Ag (relative to alpha-Fe; dilute 57Fe source atoms in this host, sign converted to absorber convention, for Fe, 298 K) by measurement -> isomer shift 0.525 mm/s
NaSbF6 (relative to InSb, for Sb) by measurement -> isomer shift 10.4 mm/s
Cu8(Fe0.8Zn0.2)3Sn2S12 (stannoidite, against SnO2; tetrahedral Sn4+, for Sn, 298 K) by measurement -> isomer shift 1.48 mm/s
NpBr4 (relative to NpO2, for Np, 4.2 K) by measurement -> isomer shift 3.3 mm/s
SnMo6S8 (relative to BaSnO3, for Sn, 80 K) by measurement -> isomer shift 3.72 mm/s
Fe0.828Ni0.172 (α2 martensite, relative to α-Fe at 295 K; phase in Bilibino meteorite, for Fe, 295 K) by measurement -> isomer shift 0.043 mm/s
FeNb0.6W0.4O4 (intermediate-valence Fe doublet, relative to Rh matrix, for Fe, 77 K) by measurement -> isomer shift 1.1 mm/s
Fe3O4 (powder, inverse spinel (magnetite), B site, relative to α-Fe at 298 K, for Fe, 298 K) by measurement -> isomer shift 0.63 mm/s